Laboratory data

According to lab measurements, Ca(IO3)2 (monoclinic, 298 K) has a density of 4.5 g/cm³.
According to lab measurements, Sr4GaN3(CN2) (monoclinic, calculated from X-ray cell, 150 K) has a density of 4.5 g/cm³.
In the laboratory, Gd2SiO5 (0.5 mol% Ce-doped) shows a density of 6.7 g/cm³.
According to lab measurements, NaAl3(PO4)2(OH)4 (P21/c, brazilianite, measured specific gravity) has a density of 3 g/cm³.